Experimental results

Experiments find that Ag4.8Hg1.6GeSe6 (γ, orthorhombic) has a unit cell of a = 7.672 Å, b = 7.673 Å, c = 10.85 Å.
Experiments find that LiP has a unit cell of a = 5.55 Å, b = 4.98 Å, c = 10.19 Å.
Experiment gives Rb8Ta6O19(H2O)4 (monoclinic) a unit cell of a = 12.169 Å, b = 14.592 Å, c = 14.147 Å.
Experiments find that Li0.5MgMn1.5O4 (Fd-3m, powder, spinel, nominal composition) has a unit cell of a = 8.279 Å.